Values from experiment

Experiments find that CuInSe2 (2p3/2, p-type, below sputtered-off oxide layer, for Cu) has a core-level binding energy of 931.7 eV.
Experiment gives Ag0.49Au0.51 (3d5/2, for Ag) a core-level binding energy of 368 eV.
Experiment gives Na8CeMo12O42 (1s, C 1s = 285 eV, for O) a core-level binding energy of 530.6 eV.
Experiments find that MnO (2p3/2, for Mn) has a core-level binding energy of 641.6 eV.